composition	bulk modulus (measured) [GPa]
YTiO3 (Pnma, GdFeO3-type perovskite, isothermal, from high-pressure compression)	163